According to lab measurements, LaMn2Ge2 (K1) has a magnetic anisotropy constant of 0.22 MJ/m³.
According to lab measurements, Fe0.25Ni0.30Pt0.45 (P4/mmm, film, L1_0, 298 K) has a magnetic anisotropy constant of 1.3 MJ/m³.
According to lab measurements, YFe11Ti (4.2 K) has a magnetic anisotropy constant of 2 MJ/m³.
According to lab measurements, Ni (Fm-3m, fcc) has a magnetic anisotropy constant of -0.005 MJ/m³.
According to lab measurements, Fe3S4 (NiAs type) has a magnetic anisotropy constant of 1.2 MJ/m³.
In the laboratory, Fe2O3 (maghemite (γ)) shows a magnetic anisotropy constant of -0.00465 MJ/m³.
According to lab measurements, Mn0.53Mg0.75Fe1.71O3.96 (88 K) has a magnetic anisotropy constant of -0.0237 MJ/m³.
According to lab measurements, Ni2MnGa (10M martensite, easy c axis, nominal composition) has a magnetic anisotropy constant of 0.145 MJ/m³.
In the laboratory, Ga0.628Fe2.365O4 (K1, 290 K) shows a magnetic anisotropy constant of -0.00497 MJ/m³.
According to lab measurements, BaZnFe17O27 (W-type hexagonal ferrite, 293 K) has a magnetic anisotropy constant of 0.24 MJ/m³.
According to lab measurements, CoPt (P4/mmm, L10, uniaxial Ku, rounded to one digit) has a magnetic anisotropy constant of 5 MJ/m³.
According to lab measurements, Co (hcp, K1, 298 K) has a magnetic anisotropy constant of 0.522 MJ/m³.